Reported measurements

Q: What elastic constant C12 has been measured for GaS?
A: 36 GPa.

Q: What elastic constant C12 has been measured for Cu (298 K)?
A: 124 GPa.

Q: What elastic constant C12 has been measured for Y3Fe5O12 (298 K)?
A: 111 GPa.

Q: What elastic constant C12 has been measured for Gd (P63/mmc, hcp, 298 K)?
A: 25 GPa.